Reported measurements

composition, source, unit cell
"Ti3O5 (β (monoclinic), 298 K)", experimental, c = 10.02 Å
"Nb0.75Mo0.25Se2 (P63/mmc, 2Ha-NbS2 type)", experimental, "a = 3.4 Å, c = 12.64 Å"
"LaC2 (I4/mmm, CaC2 type)", experimental, "a = 3.94 Å, c = 6.57 Å"
NaCl, experimental, a = 5.64 Å
Cd2Sb6S11 (orthorhombic), experimental, "a = 3.92 Å, b = 9.6 Å, c = 12.5 Å"
TlGaGe3S8 (monoclinic), experimental, "a = 6.67 Å, b = 3.73 Å, c = 6.73 Å"
"PbNi(SeO3)2 (β, orthorhombic)", experimental, "a = 5.47 Å, b = 9.2 Å, c = 11.44 Å"
"Ba3GdInS6 (R-3c, K4CdCl6 type)", experimental, "a = 12.07 Å, c = 13.82 Å"
"InAlZn3O6 (R-3m, (1,3)-type)", experimental, "a = 3.28 Å, c = 41.35 Å"
"La0.9Ca0.1MnO3 (powder, orthorhombic perovskite)", experimental, "a = 5.51 Å, b = 7.75 Å, c = 5.48 Å"
"Co (α, hexagonal)", experimental, a = 2.52 Å
"(PbS)1.12VS2 (monoclinic misfit layer, PbS sublattice)", experimental, b = 5.74 Å